- Sr0.61Ba0.39Nb2O6 (r42, unclamped): Pockels coefficient (lab-measured) 38 pm/V
- KH2AsO4 (I-42d, at 546 nm, tetragonal, r63, unclamped, 298 K): Pockels coefficient (lab-measured) 10.9 pm/V
- LiNbO3 (r51 = r42): Pockels coefficient (lab-measured) 28 pm/V
- Sr0.75Ba0.25Nb2O6 (r33): Pockels coefficient (lab-measured) 1340 pm/V
- LiTaO3 (r42, unclamped (low frequency), 298 K): Pockels coefficient (lab-measured) 20 pm/V
- Ba5.37Na0.66Nb8.88Ti1.05O30 (tetragonal, r13, 298 K): Pockels coefficient (lab-measured) 26 pm/V
- InP (at 1060 nm, r41): Pockels coefficient (lab-measured) -1.34 pm/V
- Sr0.5Ba0.5Nb2O6 (film, at 540 nm, effective coefficient, about r33 - r13): Pockels coefficient (lab-measured) 75 pm/V